Experimental results

composition, source, unit cell
"HoHg2 (P-3m1, CeCd2 type)", experimental, "a = 4.8 Å, c = 3.47 Å"
"CeAu0.75Ga3.25 (I4/mmm, Al4Ba type)", experimental, "a = 4.34 Å, c = 10.64 Å"
"CuIn0.866Ga0.134S2 (I-42d, film, chalcopyrite, electrodeposited, annealed, Ga fraction from EDX)", experimental, "a = 5.48 Å, c = 10.99 Å"
"GeSb2Te4 (Fm-3m, metastable cubic, NaCl type)", experimental, a = 6.03 Å
Tl2SrFe(NO2)6 (cubic), experimental, a = 10.4 Å
AlTi5Sb2 (tetragonal), experimental, "a = 10.69 Å, c = 5.37 Å"
"SiP (SiP type, orthorhombic)", experimental, c = 13.6 Å
"Ca9Si6O18H2(OH)8(H2O)6 (jennite, triclinic true cell)", experimental, "a = 10.59 Å, b = 7.28 Å, c = 10.84 Å"
Na21MgCl3(SO4)10 (d'ansite), experimental, a = 15.9 Å
"Bi2CaTa2O9 (Aurivillius, orthorhombic)", experimental, "a = 5.47 Å, b = 5.43 Å, c = 24.96 Å"
Cr3Si, experimental, a = 4.56 Å
"Ti0.9O0.1 (α, O in solid solution)", experimental, "a = 2.96 Å, c = 4.72 Å"
"Rh17Ge22 (tetragonal, Nowotny chimney-ladder)", experimental, a = 5.6 Å
"TmP (Fm-3m, NaCl type)", experimental, a = 5.57 Å
Co2TiAl (298 K), experimental, a = 5.85 Å
"Cs2(AuCl2)(AuI4) (I4/mmm, powder, tetragonal distorted perovskite)", experimental, "a = 7.92 Å, c = 11.16 Å"